Values from experiment

By experiment, one obtains for Th (β, chemical diffusion, 50-400 ppm N, for N, 1723 to 1988 K) an activation energy of diffusion of 17 kcal/mol.

By experiment, one obtains for Ag0.989Tl0.011 (polycrystal, for Tl, 913 to 1073 K) an activation energy of diffusion of 40.4 kcal/mol.

By experiment, one obtains for SiO2 (amorphous, for Ar) an activation energy of diffusion of 33 kcal/mol.

By experiment, one obtains for Ni (for H, 576 to 967 K) an activation energy of diffusion of 8.4 kcal/mol.

Measurements on Ca (polycrystal, for Fe, 823 to 1073 K) yield an activation energy of diffusion of 29.8 kcal/mol.

Measurements on Pr (Im-3m, polycrystal, bcc, for Cu, 1086 to 1187 K) yield an activation energy of diffusion of 17.8 kcal/mol.

Measurements on Cu (for Cu) yield an activation energy of diffusion of 48 kcal/mol.

Measurements on Zn (for Zn, along c) yield an activation energy of diffusion of 21.8 kcal/mol.

By experiment, one obtains for Cu (Fm-3m, fcc, for Cu) an activation energy of diffusion of 50.4 kcal/mol.

By experiment, one obtains for Fe (Im-3m, polycrystal, α, for Cu) an activation energy of diffusion of 57 kcal/mol.

By experiment, one obtains for Ti (Im-3m, bcc, iodide Ti, purity >99.9%, Fe-55 tracer, for Fe, 1183 to 1468 K) an activation energy of diffusion of 31.6 kcal/mol.

Measurements on Mo0.65W0.35 (for W, 1773 to 2673 K) yield an activation energy of diffusion of 92 kcal/mol.

By experiment, one obtains for NaAlSi2O6(H2O) (analcime, molecular water in zeolite pores, for H2O) an activation energy of diffusion of 17 kcal/mol.

By experiment, one obtains for Al2O3 (R-3c, polycrystal, α, for Al) an activation energy of diffusion of 114 kcal/mol.

By experiment, one obtains for Fe (Im-3m, δ, for Fe, 1680 to 1788 K) an activation energy of diffusion of 61.7 kcal/mol.

By experiment, one obtains for Ni0.555Al0.445 (Pm-3m, B2, for Co, 1323 to 1623 K) an activation energy of diffusion of 47.1 kcal/mol.

By experiment, one obtains for Nb (polycrystal, for Mo, 1998 to 2455 K) an activation energy of diffusion of 122 kcal/mol.

Measurements on Cu (for Cu) yield an activation energy of diffusion of 47.1 kcal/mol.

By experiment, one obtains for Sn (for Sb, along c, 463 to 499 K) an activation energy of diffusion of 29 kcal/mol.

By experiment, one obtains for Ag (Fm-3m, fcc, for Ag) an activation energy of diffusion of 45.2 kcal/mol.

Measurements on SiO2 (amorphous, for Ar) yield an activation energy of diffusion of 32 kcal/mol.

Measurements on Mg (P63/mmc, hcp, second of two lattice directions, for Mg) yield an activation energy of diffusion of 32.5 kcal/mol.

Measurements on Cu (polycrystal, for Tm, 978 to 1223 K) yield an activation energy of diffusion of 24.15 kcal/mol.

By experiment, one obtains for Ti (β, chemical diffusion, 0-10 at.% Mo, for Mo, 1173 to 1573 K) an activation energy of diffusion of 33.1 kcal/mol.